Measured properties

By experiment, one obtains for VSi2 (P6222, at 619.9 nm, C40, in the basal plane) a refractive index of 3.997.
By experiment, one obtains for SiO2 (at 589 nm, low tridymite, middle principal value) a refractive index of 1.469.
By experiment, one obtains for SiO2 (amorphous, at 1950 nm, fiber core) a refractive index of 1.439.
Measurements on Ba2NaNb5O15 (at 532 nm, orthorhombic, tungsten bronze type, along b) yield a refractive index of 2.3655.
By experiment, one obtains for H2O (at 199600 nm, ice, 253 K) a refractive index of 1.8275.
Measurements on Mg4(OH)2(H2O)2Si6O15(H2O)4 (at 589 nm, sepiolite, greatest principal value) yield a refractive index of 1.53.
Measurements on CuBr (at 632.8 nm) yield a refractive index of 2.102.
By experiment, one obtains for Mg4Fe(OH)10Cl(H2O)3 (at 589 nm, iowaite, along c) a refractive index of 1.533.